Laboratory data

According to lab measurements, W (cubic) has an elastic constant C44 of 152 GPa.

According to lab measurements, CdS (greenockite, 298 K) has an elastic constant C44 of 15 GPa.

In the laboratory, Fe0.951Si0.049 (cubic, adiabatic, 298 K) shows an elastic constant C44 of 122.2 GPa.

In the laboratory, GaSe shows an elastic constant C44 of 9 GPa.

In the laboratory, MgCd3 (P63/mmc) shows an elastic constant C44 of 10.2 GPa.

In the laboratory, MgO (periclase, 298 K) shows an elastic constant C44 of 155.8 GPa.

According to lab measurements, BaTiO3 (tetragonal, constant electric field (E = 0)) has an elastic constant C44 of 54.3 GPa.

According to lab measurements, (Fe0.52Ca0.01Mn0.46)3Al2Si3O12 (garnet) has an elastic constant C44 of 94.4 GPa.

According to lab measurements, GaP (F-43m, zincblende) has an elastic constant C44 of 71.6 GPa.

According to lab measurements, KBr (Fm-3m, rock-salt, 293 K) has an elastic constant C44 of 5.1 GPa.

According to lab measurements, (Fe0.52Ca0.01Mn0.46)3Al2Si3O12 (Ia-3d, garnet) has an elastic constant C44 of 94.4 GPa.

According to lab measurements, P (black) has an elastic constant C44 of 15.6 GPa.

According to lab measurements, CdS (P63mc, wurtzite) has an elastic constant C44 of 14.9 GPa.

According to lab measurements, InSb (298 K) has an elastic constant C44 of 31.11 GPa.

In the laboratory, CoO (110 K) shows an elastic constant C44 of 90 GPa.

According to lab measurements, PbTe (cubic, 303.2 K) has an elastic constant C44 of 13.43 GPa.